formula	hole mobility (measured) [cm²/(V s)]
GaAs (film, 1.2e+13 carriers per cm³, p-type, undoped epitaxial layer, 77 K)	2310
CdTe (near-intrinsic impurity level, 400 K)	70
PbS	350
GaP (F-43m, zincblende, 300 K)	140
Cu2O (film, cubic, p-type, polycrystalline, pulsed laser deposited at 500 °C, Hall)	107
HgI2 (300 K)	4
CeFe3.5Co0.5Sb12 (Im-3, polycrystal, 5.7e+21 carriers per cm³, filled skutterudite, Hall, 298 K)	1.5
GaP (p-type layer, Mg-implanted 2e15 cm-2 at 150 keV, annealed 1000 C, Hall, 298 K)	37
PbI2 (300 K)	2
Sb2Te3 (film, 7.7e+19 carriers per cm³, stoichiometric thin film, Hall, 298 K)	11.7
PbTe (rock salt, 300 K)	780
AlAs (300 K)	100
InSb (F-43m, zinc blende, intrinsic or lightly doped, 300 K)	1250
PbSe (film, 5.2e+16 carriers per cm³, p-type, epilayer on BaF2, Se enriched, Hall coefficient at 1 T, Hall, 77.4 K)	11200
InP (F-43m, 1e+19 carriers per cm³, zincblende, Zn- or Cd-doped, 300 K)	50
InSb (highest reported, 300 K)	1250
Ge (undoped, 300 K)	1900
SiC (α, 300 K)	25
SiC	115
GaAs (highest experimental value, Hall, 77 K)	7500
ZnTe (film, 3e+19 carriers per cm³, p-type, N-doped epitaxial film, 298 K)	5.5
ZnSe (F-43m, sphalerite, 298 K)	28
GaS (p-type, under illumination, Hall, 298 K)	5
Al0.08Ga0.92N (film, 1.5e+19 carriers per cm³, Mg-doped p-type, OMVPE-grown, inter-grain scattering present, approximate, Hall)	9